Researchers measured PtHg and found that its formation enthalpy is -4.6 kcal/mol. When Ba(H2AsO4)2(H2O)2 (298 K) is measured, the formation enthalpy is -694.7 kcal/mol. When Ca2Pb is measured, the formation enthalpy is -47 kcal/mol. Researchers measured TaCr2 (298 K) and found that its formation enthalpy is -6.45 kcal/mol. Researchers measured MoC0.502 (α-Mo2C, 298 K) and found that its formation enthalpy is -6.5 kcal/mol. Researchers measured ThCl4(H2O)7 (298 K) and found that its formation enthalpy is -805.9 kcal/mol. Researchers measured CaBr2 and found that its formation enthalpy is -154.92 kcal/mol. Researchers measured Li2SO3 (298 K) and found that its formation enthalpy is -281.3 kcal/mol. Researchers measured B (amorphous, 298 K) and found that its formation enthalpy is 1 kcal/mol. Researchers measured SrO (Fm-3m, rock-salt, 298 K) and found that its formation enthalpy is -141.1 kcal/mol. Researchers measured NbF5 (298 K) and found that its formation enthalpy is -432 kcal/mol. When FeS (troilite, 298 K) is measured, the formation enthalpy is -24.2 kcal/mol. Researchers measured MnS (amorphous, precipitated, 298 K) and found that its formation enthalpy is -51.1 kcal/mol. Researchers measured Nb2O4 (298 K) and found that its formation enthalpy is -387.8 kcal/mol. When Ce2O3 is measured, the formation enthalpy is -440 kcal/mol. Researchers measured CdCl2 (291 K) and found that its formation enthalpy is -93 kcal/mol. Researchers measured V2O3 (298 K) and found that its formation enthalpy is -290 kcal/mol. Researchers measured ZnFe2O4 (298 K) and found that its formation enthalpy is -281.7 kcal/mol. When Y2O3 (Sc2O3 type, 298 K) is measured, the formation enthalpy is -455.4 kcal/mol. Researchers measured NaAlSi2O6(H2O) (analcime, 298 K) and found that its formation enthalpy is -790.5 kcal/mol. Researchers measured CaSO4 (soluble β, 298 K) and found that its formation enthalpy is -339.58 kcal/mol. Researchers measured FeAl2O4 (298 K) and found that its formation enthalpy is -470 kcal/mol. When Se (amorphous, glassy, 298 K) is measured, the formation enthalpy is 1.2 kcal/mol. Researchers measured FeSO4(H2O)7 and found that its formation enthalpy is -719 kcal/mol.